compound, source, heat of adsorption [kJ/mol]
"FeSbO4 (powder, but-1-ene on oxide catalyst, for C4H8)", measured, 49.6
"Ni ((100) face, ordered terrace, coverage about 0.2 to 0.49, for N2)", measured, 38
"Fe ((111) face, molecular adsorption (alpha state), low coverage about 1e14 molecules per cm2, for N2)", measured, 30
"Pt ((111) face, for CO)", measured, 146
"Fe (initial heat of chemisorption, for H2)", measured, 133.8
"Pd ((111) face, bridged CO, zero-coverage limit, for CO)", measured, 145
"Pd (partial molar, zero coverage, for H2)", measured, 117
Ta (for C2H4), measured, 578
"Fe (polycrystal, low coverage, for C2H4, 298 K)", measured, 285
"Rh ((110) face, initial heat, low coverage, for H2)", measured, 77
"Fe (polycrystal, low coverage, for CO, 298 K)", measured, 192
"Al2O3 (physisorption, low coverage, for Kr)", measured, 14.5
"Co (P63/mmc, (0001) face, hcp, initial heat, constant up to coverage 0.3, for CO)", measured, 128
"Fe (polycrystal, low coverage, for N2, 298 K)", measured, 168
Ni (for C2H2), measured, 281
"Au (polycrystal, low coverage, for CO, 298 K)", measured, 36